formula, source, bond length [Å]
"TiO2 (P42/mnm, rutile, mean over coordination polyhedron, for Ti-O)", measured, 2
"Cs2W6Cl8Br6 (bridging Cl, for W-Cl)", measured, 2.5
"Na8(AlSiO4)6(BH4)2 (P-43n, powder, sodalite, for Si-O)", measured, 1.6
"CaCO3 (Pnma, aragonite, longer of two distinct C-O distances, for C-O)", measured, 1.3
"Gd9.33(SiO4)6O2 (apatite, mean over 9-coordinated Gd site, for Gd-O)", measured, 2.5
"Fe0.9Cu0.1NbO4 (P2/c, polycrystal, monoclinic, nominal composition, for Fe-O, 298 K)", measured, 2
"RbMnCl3(H2O)2 (Pcca, α, Cl(II) site, for Mn-Cl)", measured, 2.5
"FeCO3 (siderite, for C-O)", measured, 1.3
"Ni2P2O7 (α, average, terminal O, for P-O)", measured, 1.5
"SrCo2P2 (I4/mmm, ThCr2Si2 type, for Co-P)", measured, 2.2
"C (P63/mmc, graphite, within the layers, for C-C)", measured, 1.4
"MgO (NaCl type, for Mg-O)", measured, 2.1